Laboratory data

- KH2PO4 (293 K): piezoelectric coefficient d14 (lab-measured) 1.4 pC/N
- SiO2 (quartz, 298 K): piezoelectric coefficient d14 (lab-measured) 0.67 pC/N
- KH2AsO4 (298 K): piezoelectric coefficient d14 (lab-measured) 25 pC/N
- La3Ga5.5Ta0.5O14 (Ca3Ga2Ge4O14 type): piezoelectric coefficient d14 (lab-measured) -4.3 pC/N